In the laboratory, In0.53Ga0.47As (acceptor, for Fe) shows a defect level above the valence band of 350 meV.